Experimental results

Q: What density has been measured for Mn2SiO4 (Pnma, olivine, from X-ray cell)?
A: 4.127 g/cm³.

Task: give the experimental result for Al6Si2O13 (ceramic, mullite, as-sintered translucent ceramic).
Answer: density 3.14 g/cm³

Task: give the experimental result for MgSiF6(H2O)6 (P21/c).
Answer: density 1.788 g/cm³

Task: give the experimental result for (NH4)2Mg(SO4)2(H2O)6 (boussingaulite).
Answer: density 1.723 g/cm³

Task: give the experimental result for Ca2GeS4 (orthorhombic, calculated from X-ray cell).
Answer: density 2.66 g/cm³

Q: What density has been measured for Au0.78Cu0.22 (coinage gold, 91.67 Au 8.33 Cu by weight)?
A: 17.72 g/cm³.

Task: give the experimental result for Pr2(SO4)3(H2O)8 (304.95 K).
Answer: density 2.86 g/cm³

Q: What density has been measured for PbFe3(PO4)(SO4)(OH)6 (R-3m, corkite, measured specific gravity)?
A: 4.3 g/cm³.

Task: give the experimental result for UB2 (hexagonal).
Answer: density 12.7 g/cm³

Q: What density has been measured for SiO2 (P42/mnm, stishovite, X-ray density)?
A: 4.287 g/cm³.

Task: give the experimental result for CaWO4 (scheelite, listed as specific gravity).
Answer: density 6.1 g/cm³

Q: What density has been measured for K2Sn2S8 (monoclinic)?
A: 2.95 g/cm³.

Task: give the experimental result for Yb2O3.
Answer: density 9.18 g/cm³

Q: What density has been measured for Al2O3 (α)?
A: 4.03 g/cm³.

Q: What density has been measured for SiO2 (quartz (trigonal), 298 K)?
A: 2.6485 g/cm³.

Q: What density has been measured for Ce2(SO4)3(H2O)5 (monoclinic, 298 K)?
A: 3.17 g/cm³.

Task: give the experimental result for KSc(SO4)2 (monoclinic, KFe(SO4)2 type).
Answer: density 2.58 g/cm³

Q: What density has been measured for Ti (99.5% commercial purity)?
A: 4.51 g/cm³.

Q: What density has been measured for Mg3Al2(SiO4)3 (Ia-3d, garnet, specific gravity calculated from unit cell)?
A: 3.582 g/cm³.

Task: give the experimental result for Co5Y (hexagonal).
Answer: density 7.59 g/cm³

Q: What density has been measured for Bi2Te3 (tellurobismuthite)?
A: 7.815 g/cm³.

Q: What density has been measured for Fe2O3 (maghemite (gamma))?
A: 4.88 g/cm³.

Task: give the experimental result for BaLaTh(VO4)3 (P21/c, monazite type, calculated from measured cell).
Answer: density 5.54 g/cm³

Q: What density has been measured for Pb5Ge3O11 (trigonal, bulk density)?
A: 7.33 g/cm³.

Q: What density has been measured for Ce2(SeO4)3 (rhombic)?
A: 4.46 g/cm³.

Q: What density has been measured for TaFeTe4 (C2/m, α, 295 K)?
A: 8.358 g/cm³.

Q: What density has been measured for LiBr (cubic, 298 K)?
A: 3.464 g/cm³.

Q: What density has been measured for Nb (bcc)?
A: 8.7 g/cm³.

Task: give the experimental result for Cs (given as relative density, 293 K).
Answer: density 1.873 g/cm³

Task: give the experimental result for Zn2(SeO3)Cl2 (α, orthorhombic, calculated from X-ray cell).
Answer: density 3.64 g/cm³

Q: What density has been measured for TaBr5?
A: 5 g/cm³.

Q: What density has been measured for MgO (Fm-3m, periclase, synthetic)?
A: 3.56 g/cm³.